| composition | formation enthalpy [kcal/mol], measured |
|---|---|
| PbCO3 | -169.8 |